[measured] Er2Eu1Ga0.7Fe4.3O12 (Ia-3d, film, garnet, LPE epitaxial film on {111} Gd3Ga5O12): saturation magnetisation = 0.0295 T